Values from experiment

Ge (Fd-3m, diamond, density-of-states, 4 K) by measurement -> electron mass 0.56 m_e
ZnTe by measurement -> electron mass 0.12 m_e
Si (averaged effective mass) by measurement -> electron mass 0.33 m_e
CdS (1e+17 carriers per cm³, hexagonal, n-type, light propagating along c, in the basal plane) by measurement -> electron mass 0.19 m_e